Reported measurements

## Fe0.910O (wüstite)
Measured results
density: 5.613 g/cm³